NbPS is a metal, with no band gap. NbO2's band gap is around 0.88 eV.